Values from experiment

Pb3O4 (298 K) by measurement -> standard entropy 50.5 cal/(mol K)
BeF2 (A, 298 K) by measurement -> standard entropy 12.752 cal/(mol K)
Pt (Fm-3m, Ag type (fcc), 298 K) by measurement -> standard entropy 9.95 cal/(mol K)
UICl3 (298 K) by measurement -> standard entropy 54 cal/(mol K)
FeSi2 (β-lebauite, 298 K) by measurement -> standard entropy 13.26 cal/(mol K)
Ce (298 K) by measurement -> standard entropy 16.64 cal/(mol K)
Tm by measurement -> standard entropy 17.4 cal/(mol K)
CoAs2 (marcasite, 298 K) by measurement -> standard entropy 22.2 cal/(mol K)
Hg2SO4 (298 K) by measurement -> standard entropy 48 cal/(mol K)
PbTiO3 (298 K) by measurement -> standard entropy 26.75 cal/(mol K)
ThO2 (face-centered cubic, 298 K) by measurement -> standard entropy 15.59 cal/(mol K)
BaSiO3 (298 K) by measurement -> standard entropy 26.2 cal/(mol K)